{"formula": "GaSb", "source": "measured", "elastic constant C11 [GPa]": 88}
{"formula": "SrSO4 (celestite, 298 K)", "source": "measured", "elastic constant C11 [GPa]": 104}
{"formula": "Cr (293 K)", "source": "measured", "elastic constant C11 [GPa]": 350}
{"formula": "Li2B4O7", "source": "measured", "elastic constant C11 [GPa]": 127}
{"formula": "Mg1.826Fe0.162SiO4 (olivine)", "source": "measured", "elastic constant C11 [GPa]": 324}
{"formula": "AgBr (Fm-3m, NaCl structure)", "source": "measured", "elastic constant C11 [GPa]": 56}
{"formula": "H2O (hexagonal ice, 257 K)", "source": "measured", "elastic constant C11 [GPa]": 13}
{"formula": "NaBr (Fm-3m, NaCl type, 4.2 K)", "source": "measured", "elastic constant C11 [GPa]": 48}
{"formula": "FeS2 (Pa-3, pyrite, 373 K)", "source": "measured", "elastic constant C11 [GPa]": 384}
{"formula": "Ti0.7163Cr0.2837 (Im-3m, β (bcc), brine quenched, 298 K)", "source": "measured", "elastic constant C11 [GPa]": 159}
{"formula": "K (Im-3m, bcc, 295 K)", "source": "measured", "elastic constant C11 [GPa]": 3.7}
{"formula": "HgIn2Te4 (I-42m, defect stannite, 77 K)", "source": "measured", "elastic constant C11 [GPa]": 43}